Laboratory data

compound	linear thermal expansion coefficient (lab-measured) [10⁻⁶/K]
Pu (γ, average over axes, 483 to 583 K)	34.7
TiO2 (P42/mnm, rutile, along c, 299 to 513 K)	9.8
ZnSe (cubic)	7
Ni0.437Pd0.563 (well-annealed alloy, 30 wt% Ni, 293 K)	14.7
Ru (along c, 300 K)	8.7
MnAl2O4 (spinel, listed for 800 °C)	7.9
Pb (10 K)	2.9
KH2PO4 (along c, 123 to 298 K)	39.2
(ZrO2)0.9(Sc2O3)0.1 (ceramic, 300 to 1273 K)	10.9
Se	36.9
Sc (along a, 293 K)	7.6
Fe3O4 (magnetite, 296 K)	11
SiC (P63mc, 4H, along a)	4.46
BeO (ceramic, α, 99.5% pure, density 2.90 g/cm3, 298 to 473 K)	6.4
Al (293 to 473 K)	24.44
SiO2 (α-quartz, mean over range, along a, 273 to 673 K)	18.5